{"formula": "GdBa2Cu3O7 (Gd sublattice, for Gd, along c)", "source": "measured", "ordered moment [μB]": 7.4}
{"formula": "Dy3Co11B4 (P6/mmm, 2e site, for Dy)", "source": "measured", "ordered moment [μB]": 9.8}
{"formula": "Mn0.32Pd0.68 (I4/mmm, powder, MnPd3-type long-period superlattice, antiparallel to nearest Mn moments, for Pd)", "source": "measured", "ordered moment [μB]": 0.2}
{"formula": "NdNi2Si2 (for Nd)", "source": "measured", "ordered moment [μB]": 2.6}
{"formula": "TbP (NaCl type, low temperature, for Tb)", "source": "measured", "ordered moment [μB]": 6.2}
{"formula": "Cr (bulk, for Cr)", "source": "measured", "ordered moment [μB]": 0.6}
{"formula": "MnNiGe (Pnma, TiNiSi type, for Mn)", "source": "measured", "ordered moment [μB]": 2.75}
{"formula": "Fe3Sn2 (R-3m, rhombohedral, for Fe, 4.2 K)", "source": "measured", "ordered moment [μB]": 2.02}
{"formula": "NdMn2Ge1.6Si0.4 (powder, total moment, conical ferromagnetic state, for Mn, 105 K)", "source": "measured", "ordered moment [μB]": 3.5}
{"formula": "USb (for U, 78 K)", "source": "measured", "ordered moment [μB]": 2.78}
{"formula": "TbCo2B2C (for Tb, 1.5 K)", "source": "measured", "ordered moment [μB]": 7.6}
{"formula": "ErRh4B4 (polycrystal, ordered basal-plane moment, low-temperature phase, for Er)", "source": "measured", "ordered moment [μB]": 5.6}
{"formula": "U(Pt0.95Pd0.05)3 (antiferromagnetic order, for U)", "source": "measured", "ordered moment [μB]": 0.6}
{"formula": "LuVO3 (distorted perovskite, for V, 4.2 K)", "source": "measured", "ordered moment [μB]": 1.18}
{"formula": "Nd3Co13B2 (3g site, for Co, 295 K)", "source": "measured", "ordered moment [μB]": 0.7}
{"formula": "USb (Fm-3m, NaCl structure, for U, along [001])", "source": "measured", "ordered moment [μB]": 2.8}
{"formula": "Cr3Se4 (C2/m, Cr I site, for Cr, 4.2 K)", "source": "measured", "ordered moment [μB]": 4}
{"formula": "FePd3 (Pm-3m, Cu3Au type, for Pd)", "source": "measured", "ordered moment [μB]": 0.34}
{"formula": "MnBr2 (P-3m1, trigonal, for Mn, 1.35 K)", "source": "measured", "ordered moment [μB]": 5}
{"formula": "Rb0.8Fe1.6Se2 (approximate, block antiferromagnetic order, for Fe)", "source": "measured", "ordered moment [μB]": 3}
{"formula": "NiS2 (vaesite, first antiferromagnetic configuration, for Ni)", "source": "measured", "ordered moment [μB]": 1}
{"formula": "RbMnF4(H2O) (powder, for Mn)", "source": "measured", "ordered moment [μB]": 3.46}
{"formula": "NpPd3 (Pm-3m, for Np, 4.2 K)", "source": "measured", "ordered moment [μB]": 2}
{"formula": "CoO (for Co)", "source": "measured", "ordered moment [μB]": 3.35}
{"formula": "Sm2Fe17N3 (R-3m, Th2Zn17 type, rhombohedral, 18f site, for Fe)", "source": "measured", "ordered moment [μB]": 2}
{"formula": "Fe3Al (bcc, CsCl superlattice, Fe I site, for Fe)", "source": "measured", "ordered moment [μB]": 1.46}
{"formula": "Lu2Fe14B (P42/mnm, 8j1 site, for Fe, 77 K)", "source": "measured", "ordered moment [μB]": 3.6}
{"formula": "Mn2P (P-62m, hexagonal, Mn II site, for Mn, 4.2 K)", "source": "measured", "ordered moment [μB]": 1.68}
{"formula": "YBa2Cu2.92Fe0.08O6.2 (saturation, M1 site (Cu1 chains), site average with Fe, for Cu)", "source": "measured", "ordered moment [μB]": 0.18}
{"formula": "PdCo (for Co)", "source": "measured", "ordered moment [μB]": 2}
{"formula": "HoCrO3 (Pnma, antiferromagnetic component only, for Ho, 4.2 K)", "source": "measured", "ordered moment [μB]": 7}
{"formula": "Er (P63/mmc, hcp, amplitude of sinusoidal c-axis modulation, not ground state, for Er, along c, 52 K)", "source": "measured", "ordered moment [μB]": 7.6}